Measured properties

By experiment, one obtains for Zn0.9Fe0.1O (P63mc, film, wurtzite, 2p1/2, for Fe) a core-level binding energy of 723.9 eV.
Measurements on Yb2O3 (film, 4d multiplet, 3rd of 5 peaks, surface oxide on Yb metal, for Yb) yield a core-level binding energy of 193.7 eV.